Measured properties

When Be (fitted near half the Debye temperature, calorimetric) is measured, the Debye temperature is 980 K.
When NaCl (elastic, 450 K) is measured, the Debye temperature is 291 K.
Researchers measured Na (from room-temperature elastic constants, elastic, 298 K) and found that its Debye temperature is 132 K.
When NH4Br (Pm-3m, CsCl type, elastic) is measured, the Debye temperature is 177 K.
When BP (cubic) is measured, the Debye temperature is 985 K.
Researchers measured ZnS (300 K) and found that its Debye temperature is 352 K.
When ThNi2Al3 (polycrystal, Haucke compound, under 2% second phase, calorimetric) is measured, the Debye temperature is 566.6 K.
When ScB2 (P6/mmm, AlB2 type) is measured, the Debye temperature is 1020 K.
Researchers measured Y3Al5O12 (Ia-3d, garnet, elastic) and found that its Debye temperature is 747 K.
Researchers measured RbCl (Fm-3m, NaCl structure, from elastic constants, elastic) and found that its Debye temperature is 161.5 K.
When Sn (mostly from very low temperature heat capacity, calorimetric) is measured, the Debye temperature is 200 K.
Researchers measured Hg (solid, Debye fit where heat capacity is half the Dulong-Petit value, calorimetric) and found that its Debye temperature is 100 K.